Experimental results

In the laboratory, CaO (from n squared) shows an electronic permittivity of 3.4.